Measured properties

In the laboratory, ZrC (approximate value, 2773 K) shows a thermal conductivity of 39.7 W/(m K). According to lab measurements, Tl9BiTe6 (lattice part, zone refined, 298 K) has a thermal conductivity of 0.39 W/(m K).